Experimental results

composition & method & Debye temperature [K] \\
\hline
Ge (Fd-3m, diamond, calorimetric, 300 K) & experiment & 354 \\
Rb (Im-3m, bcc, from zero-point energy of measured phonon spectrum, not from specific heat, 12 K) & experiment & 62 \\
Cd (from elastic constants extrapolated to 0 K, elastic) & experiment & 200 \\
Ge (from specific heat at T near half the Debye temperature, calorimetric) & experiment & 370 \\
Mn2SiO4 (elastic, 300 K) & experiment & 535 \\
GaP (low-temperature limit, calorimetric) & experiment & 436 \\
Ba8NiZn7Ge38 (clathrate) & experiment & 233 \\
Rb (low-temperature limit, calorimetric) & experiment & 55.5 \\
Zr (calorimetric) & experiment & 270 \\
AgCl (Fm-3m, NaCl type, elastic) & experiment & 146 \\
ZrZn2 (polycrystal) & experiment & 371 \\
Fe (298 K) & experiment & 373 \\
Ag & experiment & 227.3 \\
NbN0.84 (calorimetric) & experiment & 331 \\
Na (bcc, from low-temperature heat capacity, calorimetric) & experiment & 157 \\
Cd & experiment & 186 \\
KCl (limit at 0 K, elastic) & experiment & 236.2 \\
Tl & experiment & 78.5 \\
Hg (solid, 18.7 to 231.8 K) & experiment & 96 \\
Ba (Im-3m, bcc, calorimetric) & experiment & 110 \\
Cu (from measured elastic constants extrapolated from 4.2 K to 0 K, elastic, 0 K) & experiment & 344 \\
Ne (solid, from liquid-helium-range heat capacity, calorimetric) & experiment & 75 \\
Nb3Ir (A15) & experiment & 377 \\
Pd (low-temperature limit, calorimetric, 2 to 22 K) & experiment & 275 \\
V (purity > 99.99%, calorimetric) & experiment & 382 \\
Sn (low-temperature limit) & experiment & 200 \\
NdN & experiment & 300 \\
Ba (Im-3m, bcc, low-temperature limit) & experiment & 111 \\
RbBr (from heat capacity at T near half theta, calorimetric) & experiment & 130 \\
Bi2Te2.7Se0.3 (polycrystal, elastic) & experiment & 154.9 \\
Mo0.9Re0.1 (bcc) & experiment & 440 \\
LiF & experiment & 730 \\